Reported measurements

Measurements on ZnSiAs2 (undoped, 300 K) yield an electron mobility of 40 cm²/(V s).
Measurements on AlSb (intrinsic, 298 K) yield an electron mobility of 200 cm²/(V s).
By experiment, one obtains for Si (intrinsic, lattice mobility, drift, 300 K) an electron mobility of 1350 cm²/(V s).
Measurements on CdSnAs1.8P0.2 (2.1e+18 carriers per cm³, 300 K) yield an electron mobility of 4500 cm²/(V s).
Measurements on Hg5In2Te8 (zincblende superlattice, 298 K) yield an electron mobility of 2000 cm²/(V s).
By experiment, one obtains for InAs (film, 0.58 um film on GaAs) an electron mobility of 7800 cm²/(V s).
By experiment, one obtains for Ge (relatively pure material, 300 K) an electron mobility of 3900 cm²/(V s).
Measurements on SiC (P63mc, 4H, 300 K) yield an electron mobility of 900 cm²/(V s).